Reported measurements

Q: What bulk modulus has been measured for Al2O3 (polycrystal, trigonal, polycrystal average from single-crystal data, 293 K)?
A: 251 GPa.

Task: give the experimental result for C (Fd-3m, diamond).
Answer: bulk modulus 442 GPa